Measured properties

| formula | refractive index, measured |
|---|---|
| Mg(OH)2 (at 589 nm, brucite, along c) | 1.58 |
| Au (at 206 nm) | 1.16 |